## Al (2p1/2, for Al)
Lab-measured results
core-level binding energy: 72.95 eV